{"formula": "Al (average of experimental values)", "source": "lab-measured", "vacancy migration energy [kcal/mol]": 13}